Reported measurements

By experiment, one obtains for CuFeO2 (delafossite, 1s, for O) a core-level binding energy of 530.05 eV. Measurements on GaP (2p, for P) yield a core-level binding energy of 128.7 eV. By experiment, one obtains for MoSi2 (3d5/2, for Mo) a core-level binding energy of 227.7 eV. By experiment, one obtains for Cu (M1 edge (3s), for Cu) a core-level binding energy of 122.5 eV.